Measured properties

formula & method & refractive index \\
\hline
Na2HPO4(H2O)7 (at 589 nm, monoclinic, middle principal value) & experiment & 1.4423 \\
BaSO4 (Pnma, at 589 nm, baryte, natural, about 2% Sr, least principal value) & experiment & 1.6357 \\
Zn3(PO4)2(H2O)4 (at 589 nm, greatest principal value) & experiment & 1.637 \\
CaMn(SiO3)2 (at 589 nm, least principal value) & experiment & 1.71 \\
SrSe (long-wavelength limit, n infinity) & experiment & 2.092 \\
CoCl2(H2O)2 (at 589 nm, least principal value) & experiment & 1.625 \\
SiC (P63mc, at 589.5 nm, wurtzite) & experiment & 2.648 \\
CaMn4Si5O14(OH)2(H2O) (P-1, at 589 nm, santaclaraite, greatest principal value) & experiment & 1.708 \\
ZnS (at 500 nm, hexagonal, in the basal plane) & experiment & 2.421 \\
KH2PO4 (at 213.9 nm, in the basal plane, 297.85 K) & experiment & 1.6017 \\
KH2PO4 (at 633 nm, -42m, in the basal plane) & experiment & 1.51 \\
Ca(H2PO4)2 (P-1, at 610 nm, triclinic, greatest principal value) & experiment & 1.602 \\
BaCa(CO3)2 (at 589 nm, barytocalcite, middle principal value) & experiment & 1.685 \\
YbOF (at 589 nm) & experiment & 1.8 \\
Y2O3 (infrared material) & experiment & 1.9 \\
C (Fd-3m, polycrystal, at 10000 nm, diamond, CVD, 298 K) & experiment & 2.38 \\